Measured properties

Experiment gives Sc2SiO5 (C2/c, monoclinic C2/c) a density of 3.52 g/cm³.
Experiments find that Ar (solid) has a density of 1.8 g/cm³.
Experiment gives Ru (rounded to integer) a density of 12 g/cm³.
Experiments find that CsBr (Pm-3m, CsCl structure, X-ray density, 298 K) has a density of 4.455 g/cm³.
Experiments find that NH4Nd(SO4)2(H2O)4 (P21/c) has a density of 2.584 g/cm³.
Experiments find that Pb2GeSe4 (α, monoclinic, X-ray density) has a density of 6.74 g/cm³.
Experiments find that PuCl3 (298 K) has a density of 5.71 g/cm³.
Experiment gives K2CuCl4(H2O)2 (P42/mnm, mitscherlichite, artificial material, specific gravity) a density of 2.41 g/cm³.
Experiments find that NdBN2 (monoclinic) has a density of 6.27 g/cm³.
Experiment gives Ce (Fm-3m, fcc (A1)) a density of 6.768 g/cm³.
Experiments find that GePb3(OH)6(SO4)2(H2O)3 (fleischerite, calculated from cell) has a density of 4.59 g/cm³.
Experiments find that NiO (cubic) has a density of 6.8 g/cm³.
Experiments find that Cu2CdGeS4 (Pmn21, wurtz-stannite, 300 K) has a density of 4.595 g/cm³.
Experiment gives Pb3MgTa2O9 (cubic perovskite) a density of 9.65 g/cm³.
Experiment gives PbFe2(AsO4)2(OH)2 (Cccm, carminite, X-ray density from cell) a density of 5.46 g/cm³.
Experiment gives Zr2S5 a density of 4.1 g/cm³.
Experiment gives Bi (R-3m, rhombohedral A7, 298 K) a density of 9.803 g/cm³.
Experiment gives Ca2Al(OH)6Br(H2O)2 (R-3, bromoaluminate AFm) a density of 2.303 g/cm³.
Experiments find that Pb2Ag3Sb3S8 (diaphorite) has a density of 6.04 g/cm³.
Experiment gives In2Se3 (hexagonal, 298 K) a density of 5.8 g/cm³.
Experiments find that Sn (white, 293 K) has a density of 7.29 g/cm³.
Experiments find that CePO4 (298 K) has a density of 5.22 g/cm³.
Experiment gives Pb4FeSb6S14 (jamesonite, natural mineral, given as specific gravity) a density of 5.8 g/cm³.
Experiments find that KAlSi3O8 (microcline, 298 K) has a density of 2.561 g/cm³.
Experiment gives Pb2Zn2Fe5(AsO4)5O4 (P-1, jamesite, from X-ray cell) a density of 5.1 g/cm³.
Experiments find that RhSb2 (X-ray density) has a density of 9 g/cm³.
Experiment gives KIO3 (P21/m, monoclinic) a density of 3.89 g/cm³.
Experiments find that Na3Li(SO4)2(H2O)6 has a density of 2.009 g/cm³.
Experiments find that Ca5MgB24O42(H2O)30 (wardsmithite) has a density of 1.88 g/cm³.
Experiment gives C (Fd-3m, diamond, average of 35 diamonds, 298 K) a density of 3.5152 g/cm³.
Experiment gives LiAlSi2O6 (α-spodumene) a density of 3.184 g/cm³.
Experiments find that Fe (Im-3m, δ, bcc, 1809 K) has a density of 7.29 g/cm³.